Laboratory data

SiO2 (quartz, along c, 422 K) by measurement -> thermal conductivity 9 W/(m K)
Al2O3 (ceramic, commercial sintered alumina, 99.7 wt% Al2O3, density 3.88, 323 K) by measurement -> thermal conductivity 32 W/(m K)
Be (150 K) by measurement -> thermal conductivity 451 W/(m K)
SiC (ceramic, hot isostatically pressed, 1273 K) by measurement -> thermal conductivity 50 W/(m K)
Al2O3 (ceramic, 2% porosity, 250 K) by measurement -> thermal conductivity 43.4 W/(m K)
SiC (ceramic) by measurement -> thermal conductivity 58.62 W/(m K)
Ni (electroformed) by measurement -> thermal conductivity 67 W/(m K)
Al (99% purity, 293 K) by measurement -> thermal conductivity 209 W/(m K)
W (solid at the melting point, 3695 K) by measurement -> thermal conductivity 95 W/(m K)
Fe (673 K) by measurement -> thermal conductivity 48.6 W/(m K)
B4.3C (873 K) by measurement -> thermal conductivity 19 W/(m K)
Ca (273 K) by measurement -> thermal conductivity 206 W/(m K)
CdGeP2 by measurement -> thermal conductivity 8.36 W/(m K)
BAs (F-43m, zincblende, grown by CVT with NH4I) by measurement -> thermal conductivity 1000 W/(m K)
Mg2Sn0.9Ge0.1 (polycrystal, lattice part, Sb-doped n-type, 298 K) by measurement -> thermal conductivity 3.1 W/(m K)
Cu (annealed) by measurement -> thermal conductivity 385 W/(m K)
KI (lattice part, extrapolated to the melting point) by measurement -> thermal conductivity 0.35 W/(m K)
Ni (293 K) by measurement -> thermal conductivity 94 W/(m K)
Mn (100 K) by measurement -> thermal conductivity 5.79 W/(m K)
SnTe (lattice part, 298 K) by measurement -> thermal conductivity 2.88 W/(m K)
Pt0.899Ir0.101 (composition converted from wt%, 373 K) by measurement -> thermal conductivity 31.4 W/(m K)
Ir (1500 K) by measurement -> thermal conductivity 116.7 W/(m K)
Ca5(PO4)3F (along c) by measurement -> thermal conductivity 2.1 W/(m K)
H2O (ice, 260.21 K) by measurement -> thermal conductivity 2.35 W/(m K)
NbBe12 (tetragonal, 1700 K) by measurement -> thermal conductivity 32.9 W/(m K)
Bi2Te3 (film, pulsed laser deposited, across the film, 298 K) by measurement -> thermal conductivity 1.1 W/(m K)
S (amorphous, 200 K) by measurement -> thermal conductivity 0.18 W/(m K)
Ag (purest grade, 173 K) by measurement -> thermal conductivity 419 W/(m K)
Al (99% purity, 573 K) by measurement -> thermal conductivity 222 W/(m K)
Si3N4 (298 K) by measurement -> thermal conductivity 39.2 W/(m K)
Mn (nominally 99% pure, 300 K) by measurement -> thermal conductivity 7.82 W/(m K)
Zn4Sb3 (β, p-type, stated as highest value over 300-720 K) by measurement -> thermal conductivity 0.6 W/(m K)